When BaSO4 (barite, isotropic polycrystal average) is measured, the Poisson's ratio is 0.31.
Researchers measured LiF (polycrystal, cubic, polycrystal average from single-crystal data, 293 K) and found that its Poisson's ratio is 0.21.
When Be is measured, the Poisson's ratio is 0.042.
When Si3N4 (amorphous, film, LPCVD, 4-8 at.% H) is measured, the Poisson's ratio is 0.27.
Researchers measured KCl (isotropic average from elastic constants, 300 K) and found that its Poisson's ratio is 0.274.
When InP (polycrystal) is measured, the Poisson's ratio is 0.29.
When SiC is measured, the Poisson's ratio is 0.17.
Researchers measured V (Im-3m, bcc, commercial purity, softer grade) and found that its Poisson's ratio is 0.36.
When TiO2 (polycrystal, tetragonal, 293 K) is measured, the Poisson's ratio is 0.268.
Researchers measured CsCl (Pm-3m, CsCl type, Hill average from single-crystal constants, 286 K) and found that its Poisson's ratio is 0.265.
When LiYF4 (laser rod material) is measured, the Poisson's ratio is 0.33.
When Tb (P63/mmc, alpha, hcp) is measured, the Poisson's ratio is 0.255.
When InP (F-43m, zincblende, transverse strain along [0-11], derived from measured elastic constants, along [011], 300 K) is measured, the Poisson's ratio is 0.037.
Researchers measured W (Im-3m, polycrystal, bcc, powder-sintered, density 18.780 g/cm3) and found that its Poisson's ratio is 0.28.
Researchers measured K (Im-3m, bcc, -S12/S11 from single-crystal compliances, along [100]) and found that its Poisson's ratio is 0.45.
When Cu0.7Zn0.3 (70Cu-30Zn brass, 293 K) is measured, the Poisson's ratio is 0.35.
Researchers measured Nd and found that its Poisson's ratio is 0.279.
When Al2O3 (ceramic, 99.5% alumina) is measured, the Poisson's ratio is 0.2.
When Cu (Fm-3m, fcc, 293 K) is measured, the Poisson's ratio is 0.35.
When Na0.92Ca0.08Al1.08Si2.92O8 (albite, natural mineral sample, 8% anorthite) is measured, the Poisson's ratio is 0.27.
Researchers measured Cu and found that its Poisson's ratio is 0.337.
When SiO2 (amorphous, vitreous silica, under 100 ppm water, 1273 K) is measured, the Poisson's ratio is 0.193.
When NaCl (Fm-3m) is measured, the Poisson's ratio is 0.26.
When Ge is measured, the Poisson's ratio is 0.28.
When KI (Fm-3m, rock salt, Hill average of single-crystal constants, 300 K) is measured, the Poisson's ratio is 0.283.
When MgAl2O4 (isotropic aggregate average, 1000 K) is measured, the Poisson's ratio is 0.278.
Researchers measured SiC (ceramic, ceramic of density 3.1 g/cm3) and found that its Poisson's ratio is 0.2.
When Cu (298 K) is measured, the Poisson's ratio is 0.37.
When Sc (P63/mmc, α) is measured, the Poisson's ratio is 0.28.
When Cu (99.95% purity) is measured, the Poisson's ratio is 0.35.
When Pt (polycrystal, annealed, 99.99% pure) is measured, the Poisson's ratio is 0.39.
When W (not alloyed) is measured, the Poisson's ratio is 0.3.